{"formula": "Si (for B)", "source": "lab-measured", "diffusion prefactor D0 [cm²/s]": 0.091}
{"formula": "Mo (for Mo, 2123 to 2623 K)", "source": "lab-measured", "diffusion prefactor D0 [cm²/s]": 0.1}
{"formula": "Fe (γ, for Fe, 1348 to 1613 K)", "source": "lab-measured", "diffusion prefactor D0 [cm²/s]": 1.05}
{"formula": "TiFeH (for H)", "source": "lab-measured", "diffusion prefactor D0 [cm²/s]": 4.2e-07}